Experimental results

compound	Néel temperature (experimental) [K]
Fe2VSi (L2_1 Heusler, lower of two antiferromagnetic transitions (T_N2), sample dependent)	34
PrO2	13
Cr (bcc)	311
NiO (bulk)	523
Fe2O3 (hematite, weak parasitic ferromagnetism)	955
Ho	135
GdBa2Cu3O7 (superconducting sample, oxygen content given only as 6+delta)	2.2
TbPO4	2.05